Reported measurements

Experiment gives ZrO2 a melting point of 2680 °C. Experiments find that CoTe has a melting point of 968 °C.